Values from experiment

compound, source, static permittivity
"SrTiO3 (approximate value, 10 K)", experimental, 18000